Mn15Si26's band gap is 0.7 eV. Si2Sb2Te5 is characterized by a band gap of about 0.62 eV. MgSiN2 has a 5.6 eV band gap. SiO2 exhibits a band gap of 9.0 eV.